{"formula": "NiSi", "source": "measured", "density [g/cm³]": 5.93}
{"formula": "LiAsO3 (C2/c)", "source": "measured", "density [g/cm³]": 3.66}
{"formula": "Pb2Al4(CO3)4(OH)8(H2O)3 (dundasite)", "source": "measured", "density [g/cm³]": 3.5}
{"formula": "CaIn2S4 (Fd-3m, spinel)", "source": "measured", "density [g/cm³]": 4.1}
{"formula": "Eu2GeSe4 (powder, β, monoclinic, 673 K)", "source": "measured", "density [g/cm³]": 5.77}
{"formula": "I2 (333 K)", "source": "measured", "density [g/cm³]": 4.886}
{"formula": "Na8Al6Si6O24Cl2 (sodalite)", "source": "measured", "density [g/cm³]": 2.15}
{"formula": "LiNbO3 (R3c, congruent composition)", "source": "measured", "density [g/cm³]": 4.644}
{"formula": "KSr2I5 (P21/c)", "source": "measured", "density [g/cm³]": 4.39}
{"formula": "Br (solid, solid at melting point)", "source": "measured", "density [g/cm³]": 3.937}
{"formula": "Bi4Ta2O11", "source": "measured", "density [g/cm³]": 9.306}
{"formula": "Lu2SiO5", "source": "measured", "density [g/cm³]": 7.35}
{"formula": "KAlSiO4 (P63, kalsilite, from cell volume)", "source": "measured", "density [g/cm³]": 2.621}
{"formula": "Fe3Al2Si3O12 (garnet (almandine))", "source": "measured", "density [g/cm³]": 4.318}
{"formula": "La2SiO4Se (orthorhombic, calculated from X-ray cell, 111 K)", "source": "measured", "density [g/cm³]": 5.813}
{"formula": "K2Mg(CrO4)2(H2O)2 (triclinic)", "source": "measured", "density [g/cm³]": 2.59}
{"formula": "Ni(NH3)6Cl2 (cubic, 298 K)", "source": "measured", "density [g/cm³]": 1.468}
{"formula": "SiO2 (cristobalite, specific gravity of mineral)", "source": "measured", "density [g/cm³]": 2.3}
{"formula": "Na0.7WO3 (cubic, X-ray density)", "source": "measured", "density [g/cm³]": 7.265}
{"formula": "Mg0.88Fe0.12SiO3 (perovskite)", "source": "measured", "density [g/cm³]": 4.26}
{"formula": "C (amorphous)", "source": "measured", "density [g/cm³]": 1.88}
{"formula": "P2O5", "source": "measured", "density [g/cm³]": 2.7}
{"formula": "Pt0.823Ru0.177 (Pt-10 wt% Ru)", "source": "measured", "density [g/cm³]": 19.94}
{"formula": "VC (face-centred cubic)", "source": "measured", "density [g/cm³]": 5.77}
{"formula": "Li6(Mo2O5)3(SeO3)6 (Pmn21, calculated from X-ray cell)", "source": "measured", "density [g/cm³]": 4.06}
{"formula": "SrAl(OH)F4(H2O) (tikhonenkovite, calculated from X-ray cell)", "source": "measured", "density [g/cm³]": 3.3}
{"formula": "PbO (massicot, specific gravity of mineral)", "source": "measured", "density [g/cm³]": 9.56}
{"formula": "AlAs (F-43m, zincblende, calculated from lattice parameter)", "source": "measured", "density [g/cm³]": 3.76}
{"formula": "Bi0.95Dy0.05FeO3 (ceramic, X-ray density, nominal composition, minor impurity phases present)", "source": "measured", "density [g/cm³]": 8.37}
{"formula": "Mn(OH)2 (P-3m1, pyrochroite, calculated from X-ray cell)", "source": "measured", "density [g/cm³]": 3.274}
{"formula": "NH2SO3H (orthorhombic, printed as relative density)", "source": "measured", "density [g/cm³]": 2.126}
{"formula": "CeFe10Mo2 (I4/mmm, ThMn12 type, theoretical density from lattice constants)", "source": "measured", "density [g/cm³]": 8.4192}